| compound | elastic constant C44 [GPa], measured |
|---|---|
| NaBr (cubic, 300 K) | 10 |
| Ta0.92Nb0.08 (Im-3m, bcc, 300 K) | 77 |
| CdSe (P63mc, wurtzite, adiabatic, 298 K) | 13 |
| Cd | 18 |
| SiO2 (α-quartz, constant electric field, 298 K) | 58 |
| InSb | 30 |
| Au (Fm-3m, fcc, 300 K) | 42 |
| SiC (P63mc, 6H) | 169 |
| KBr (373 K) | 5 |
| Re (298 K) | 162 |
| ZnO (hexagonal, constant electric field) | 42 |
| LiNbO3 (293 K) | 60 |
| CdTe (77 K) | 21 |
| SrF2 (4 K) | 33 |
| H2O (ice (hexagonal)) | 3 |
| SiC (P63mc, 6H, 70 to 300 K) | 168 |
| MgGa2O4 (Fd-3m, spinel, 295 K) | 130 |
| Hf | 56 |
| KCl (Fm-3m, rocksalt) | 6.2 |
| Tl (hexagonal, 298 K) | 7.2 |
| (ZrO2)0.92(Y2O3)0.08 (cubic, doped with 8% Y2O3, taken as mol%) | 56 |
| Ca10(PO4)6F2 (apatite) | 44 |
| In (tetragonal) | 6.5 |
| Al (cubic) | 28 |
| Cd (P63/mmc, hcp) | 18 |
| Ti0.44Al0.56 (Al-rich TiAl) | 101 |
| BaB2O4 (β (trigonal), 298 K) | 7.8 |
| Ge (cubic, 298 K) | 67 |
| LiBr (300 K) | 19 |
| Ca (Fm-3m, fcc, 295 K) | 16 |
| Be (extrapolated to 0 K, 0 K) | 160 |
| GaSe (P-6m2, ε) | 10 |